{"formula": "B2RuY (B2LuRu type)", "source": "experimental", "superconducting temperature [K]": 7.8}
{"formula": "La1.8Sr0.2CuO4 (K2NiF4 type, approximate value, x about 0.2)", "source": "experimental", "superconducting temperature [K]": 35}
{"formula": "LaSn3", "source": "experimental", "superconducting temperature [K]": 6.4}
{"formula": "Sr2YRu0.8Cu0.2O6 (ceramic, orthorhombic double perovskite, zero resistance, broad transition)", "source": "experimental", "superconducting temperature [K]": 22}
{"formula": "Ag0.21Cd0.19In0.25Pb0.16Bi0.18Te1.00 (Fm-3m, NaCl-type)", "source": "experimental", "superconducting temperature [K]": 1}
{"formula": "Bi2Sr2Ca2Cu3O10", "source": "experimental", "superconducting temperature [K]": 105}
{"formula": "YBa2Cu3O7 (oxygen-deficient O7-x)", "source": "experimental", "superconducting temperature [K]": 95}
{"formula": "Nb0.76Ge0.24 (Pm-3n, A15, composition assumed, sample contains Nb5Ge3 impurity)", "source": "experimental", "superconducting temperature [K]": 20.9}
{"formula": "Hg (solid, separated isotopes, mean mass number 203.0)", "source": "experimental", "superconducting temperature [K]": 4.146}
{"formula": "Nb3Sn", "source": "experimental", "superconducting temperature [K]": 18.07}
{"formula": "UPd2Al3", "source": "experimental", "superconducting temperature [K]": 1.98}
{"formula": "(TaNb)36HfZrTi (film, bcc, sputtered, nominal composition)", "source": "experimental", "superconducting temperature [K]": 5.57}
{"formula": "Pb2Sr2La0.5Ca0.5Cu3O8 (Cmmm, highest Tc)", "source": "experimental", "superconducting temperature [K]": 70}
{"formula": "V3Ga (zero field)", "source": "experimental", "superconducting temperature [K]": 15}
{"formula": "Mo0.85Zr0.15B2.5 (P6/mmm, AlB2 type)", "source": "experimental", "superconducting temperature [K]": 11.2}
{"formula": "Nd1.85Ce0.15CuO4 (T')", "source": "experimental", "superconducting temperature [K]": 24}